formula & method & activation energy of diffusion [kJ/mol] \\
\hline
Li (for Cd, 355 to 449 K) & experiment & 62.8 \\
Cu (polycrystal, for Tm, 978 to 1223 K) & experiment & 101.1 \\
Pb0.798Tl0.202 (for Pb, 480 to 596 K) & experiment & 104.9 \\
Ti (β, low-temperature term of two-exponential fit, for Nb, 1270 to 1900 K) & experiment & 146 \\
Ti0.92Mn0.08 (β, chemical interdiffusion, for Mn, 1103 to 1463 K) & experiment & 147.4 \\
Ce (for Ce, 1018 to 1064 K) & experiment & 84.6 \\
V0.985Zr0.015 (polycrystal, for Zr, 1578 to 1888 K) & experiment & 378.6 \\
KAlSi3O8 (adularia, in air at 0.1 MPa, plate sample, for H, 773 to 1173 K) & experiment & 172 \\